Values from experiment

Nd0.5Sr0.5MnO3 (CE-type, charge-ordered state) by measurement -> magnetic order antiferromagnetic
CsWCl6 by measurement -> magnetic order antiferromagnetic
Ba6Mn4CuO15 (powder, 120 degree spin structure, seen at 1.7 K) by measurement -> magnetic order antiferromagnetic
Fe1.5Cr(CN)6(H2O)7.5 (before irradiation) by measurement -> magnetic order ferromagnetic
La2CuO4 (slightly oxygen deficient) by measurement -> magnetic order antiferromagnetic
Sc2FeRu1.2Ir3.8B2 by measurement -> magnetic order ferromagnetic
Rb2Co0.8Ni0.2F4 by measurement -> magnetic order antiferromagnetic
Fe2B (I4/mcm, Al2Cu type) by measurement -> magnetic order ferromagnetic
Cr0.121Au0.879 by measurement -> magnetic order antiferromagnetic
UN (Fm-3m, rock-salt, type-I, spins along [001]) by measurement -> magnetic order antiferromagnetic
SmPt2Si2 by measurement -> magnetic order antiferromagnetic
Zn0.989Fe0.011O (P63mc, film, wurtzite, observed at room temperature, sputtered on Al2O3 (0001), 298 K) by measurement -> magnetic order ferromagnetic
Ni2MnGa0.88Cu0.12 (martensite, 330 K) by measurement -> magnetic order ferromagnetic
Pr2Co7B3 by measurement -> magnetic order ferromagnetic
LaMnO3 (R-3c, rhombohedral) by measurement -> magnetic order ferromagnetic
Fe (fcc) by measurement -> magnetic order antiferromagnetic
KCuF3 (I4/mcm, tetragonal polytype, I4/mcm) by measurement -> magnetic order antiferromagnetic
MnPd3 (ordered, long-period antiphase superlattice) by measurement -> magnetic order antiferromagnetic
SmMnSi2 (Cmcm, TbFeSi2 type) by measurement -> magnetic order ferromagnetic
FeO (ferromagnetic (111) sheets coupled antiferromagnetically along [111]) by measurement -> magnetic order antiferromagnetic
La0.70Sr0.30MnO3 (rhombohedral) by measurement -> magnetic order ferromagnetic
CrCl2 (distorted TiO2 (rutile) type) by measurement -> magnetic order antiferromagnetic
TmAu (Pm-3m, CsCl) by measurement -> magnetic order antiferromagnetic
KO2 by measurement -> magnetic order antiferromagnetic